| composition | effective paramagnetic moment [μB], lab-measured |
|---|---|
| Mn(NH4)2(SO4)2(H2O)6 (for Mn) | 5.85 |
| FeSiF6(H2O)6 (principal moment perpendicular to axis, approximate, maximum versus temperature, for Fe, in the basal plane, 20 K) | 5.8 |
| La1.85Sr0.15Cu0.99Fe0.01O4 (oxygen content 4-y, for Fe) | 3 |
| NdS (for Nd) | 3.24 |
| TbBi (Fm-3m, NaCl type, for Tb) | 9.52 |
| Co0.05Mg0.95Al2O4 (Fd-3m, spinel, quenched from 1073 K, for Co) | 4.42 |
| NiCl2 (fit below 510 K, for Ni) | 3.32 |
| TbCo2Si2 (for Tb) | 10.2 |
| CoCl2 (Curie-Weiss fit above about 30 K, for Co) | 5.29 |
| Fe(NH4)2(SO4)2(H2O)6 (for Fe) | 5.49 |
| ErRh4B4 (Curie-Weiss fit, for Er) | 9.62 |
| Cs2CoCl4 (for Co, 300 K) | 4.3 |
| Ho0.75Pr0.25Al2 (average over both rare earths) | 9.31 |
| TbBe13 (above 14 K, for Tb) | 9.7 |
| CrCl3 (from Curie constant, for Cr) | 3.82 |
| YBa2Cu2.97Fe0.03O7 (ceramic, per Fe atom, above Tc, oxygen content 7-delta, for Fe) | 5.5 |
| Sm2(SO4)3(H2O)8 (from room-temperature susceptibility, Curie law without Weiss constant, for Sm, 298 K) | 1.54 |
| USb (Fm-3m, NaCl type, for U) | 3.64 |
| EuCl2 (n_eff from susceptibility at 300 K, for Eu, 300 K) | 7.92 |
| PrNi2Si2 (for Pr) | 3.67 |
| Ca2CoO3(CoO2)1.62 (above the 420 K spin-state transition, for Co) | 2.83 |
| SmOs4Sb12 (Im-3, filled skutterudite, for Sm) | 0.63 |
| Gd2O3 (apparent moment at room temperature, for Gd, 298 K) | 7.9 |
| MgFe4(SO4)6(OH)2(H2O)20 (magnesiocopiapite, single-temperature value near room temperature, lowered by antiferromagnetic coupling, for Fe) | 4.7 |